Q: What melting point has been measured for Sb (α)?
A: 630.7 °C.

Task: give the experimental result for FeBe2 (P63/mmc, MgZn2 type, congruent).
Answer: melting point 1480 °C